The valence and conduction bands of NdFeO₃ are separated by approximately 2.06 eV.

Take the energy gap of B₂O₃ to be about 9.0 eV.